Reported measurements

| composition | heat of adsorption [kcal/mol], measured |
|---|---|
| Ir ((111) face, binding energy of adsorbate to surface, for O) | 93 |
| Ni ((111) face, initial, zero coverage, for CO) | 26.5 |
| W ((211) face, desorption activation energy at zero coverage, beta2 state, for H2) | 38 |
| C (powder, graphite, graphitized carbon black (Sterling MT), for cis-2-hexene C6H12) | 9.7 |
| Cr2O3 (chemisorption, low coverage, surface pre-oxidized in oxygen, for O2, 298 K) | 37 |
| Ir ((111) face, for O2) | 65 |
| Pt (polycrystal, lowest coverage range, first order, for CO, 298 K) | 34 |
| C (graphite, graphitized carbon black, initial differential heat, approximate, for diethyl ether) | 8.6 |
| Au (film, chemisorption, low coverage, for C2H2, 298 K) | 21 |
| Cr (differential heat, dissociative chemisorption, for H2) | 45 |
| Pt ((111) face, binding energy of adsorbate to surface, for CO) | 30 |
| Pd ((110) face, for H2) | 24 |
| Ru ((001) face, bond energy relative to gaseous O atom, for O) | 99.5 |
| Ni (low coverage, independent of crystal face, for CO) | 30 |
| Pd (Fm-3m, (111) face, fcc, for O) | 87 |
| Pt (metal-H bond strength at step sites of stepped Pt(S)-[9(111)x(111)], for H) | 57.6 |
| C (graphite, graphitized carbon black, initial differential heat, approximate, for propyl chloride) | 9.5 |
| C (powder, graphite, graphitized carbon black, zero-coverage limit, for Kr, 245.2 to 307.2 K) | 3.075 |
| Cr (for H) | 22 |
| Mo (film, initial value, falls with coverage, for O2, 298 K) | 192 |
| Pd (film, initial heat, low coverage, evaporated film, for CO) | 43 |
| Pt ((111) face, initial heat, for H2CO) | 11 |
| Fe ((111) face, initial, low coverage, for H2) | 21 |
| Pt ((111) face, for H2) | 18 |